Experimental results

composition	thermal conductivity (experimental) [W/(m K)]
ZnO (P63mc, wurtzite, made by precipitation, 973 K)	8